Laboratory data

compound, source, effective paramagnetic moment [μB]
UPt (for U), experimental, 2.6
MnAl (for Mn), experimental, 3.2
"PrRh4Sb8Sn4 (Im-3, filled skutterudite, for Pr, 100 to 200 K)", experimental, 3.9
"Mn3Ga5 (for Mn, 483 to 863 K)", experimental, 3.4